Reported measurements

composition, source, unit cell
Al (fcc), measured, a = 4.02 Å
Na5K2Ca(Al6Si6O24)(S5)(SH) (sulfhydrylbystrite), measured, "a = 12.96 Å, c = 10.77 Å"
Mn2SiS4 (orthorhombic), measured, a = 12.61 Å
Ba2SiTe4 (monoclinic), measured, "a = 9.65 Å, b = 7.63 Å, c = 7.47 Å"
"AlB12 (P41212, α)", measured, "a = 10.16 Å, c = 14.28 Å"
Pb2Bi2Te5 (hexagonal), measured, "a = 4.46 Å, c = 17.5 Å"
"Na2Nd2Pb6(PO4)6Cl2 (P63/m, powder, apatite)", measured, "a = 9.91 Å, c = 7.25 Å"
"ErCo1.67V0.33 (Fd-3m, powder, MgCu2 type)", measured, a = 7.2 Å
"PbSe (Fm-3m, halite, 298 K)", measured, a = 6.12 Å
"Mg3(SiO4)F2 (norbergite, orthorhombic)", measured, "a = 8.73 Å, b = 10.27 Å, c = 4.71 Å"
"CsK2 (P63/mmc, C14 Laves (MgZn2 type))", measured, "a = 9.07 Å, c = 14.76 Å"
CdAu (322 K), measured, a = 3.33 Å
"K (Im-3m, bcc, 293 K)", measured, a = 5.32 Å
"U (Im-3m, γ, A2 (bcc), phase stable above 776 C)", measured, a = 3.53 Å
"Na1.50Ca8.25Al6O18 (monoclinic (M), unique axis c, gamma 90.1 deg)", measured, "a = 10.88 Å, b = 10.85 Å, c = 15.13 Å"
"CaAl3(PO4)2(OH)5(H2O) (R-3m, crandallite)", measured, "a = 7.01 Å, c = 16.19 Å"
"KAlSi3O8 (sanidine, monoclinic)", measured, "a = 8.6 Å, b = 13.03 Å, c = 7.18 Å"
"MnSi (P213, B20, 298 K)", measured, a = 4.56 Å
"PbTe (film, annealed 20 nm film on SiO2/Si)", measured, a = 6.43 Å
Nd2S3 (α), measured, b = 15.52 Å
RbBeF3 (triclinic), measured, "a = 4.69 Å, c = 6.12 Å"
"La0.35Pr0.35Ca0.3MnO3 (film, tetragonally distorted perovskite, perovskite subcell (a/2), strained 300 nm film on SrTiO3)", measured, a = 3.86 Å
"ZrO2 (tetragonal, high-temperature phase)", measured, "a = 3.64 Å, c = 5.27 Å"
"P (black phosphorus, axes in SnS-type setting, a longest)", measured, "a = 10.48 Å, b = 3.31 Å, c = 4.38 Å"
"KCu7TeO4(SO4)5Cl (P4/ncc, nabokoite)", measured, "a = 9.83 Å, c = 20.59 Å"
"ThC0.80 (Fm-3m, NaCl type)", measured, a = 5.3 Å
"Pd (fcc, 298 K)", measured, a = 3.88 Å
"V0.5Ti0.4Zr0.1 (polycrystal, bcc, as cast)", measured, a = 3.16 Å
"Ta44Co6Al36C14 (Fd-3m, eta (filled Ti2Ni type))", measured, a = 11.56 Å
NbN (fcc), measured, a = 4.39 Å
Mo4.66Rh1.33Te8, measured, "a = 10.25 Å, c = 11.53 Å"
"Ti3Ir (Pm-3n, A15)", measured, a = 5.01 Å